It takes approximately 4.27 eV to lift an electron across the energy gap of Cd12Ge17B8O58. Li4CdGe2S7 is a wide-gap material. Its energy gap is about 3.6 eV.